Laboratory data

Experiments find that SiO2 (quartz) has a piezoelectric coefficient e14 of -0.041 C/m².
Experiments find that InAs (F-43m, zinc blende) has a piezoelectric coefficient e14 of -0.05 C/m².
Experiments find that ZnTe (cubic, magnitude only) has a piezoelectric coefficient e14 of 0.027 C/m².
Experiments find that La3Ga5SiO14 (P321, langasite) has a piezoelectric coefficient e14 of 0.19 C/m².